Reported measurements

According to lab measurements, TiC has a Young's modulus of 440 GPa.